Laboratory data

As2S3 (orpiment, printed as specific gravity) was studied experimentally, and its density equals 3.49 g/cm³.